Experiments find that K2ZrF6 (greatest principal value) has a refractive index of 1.466.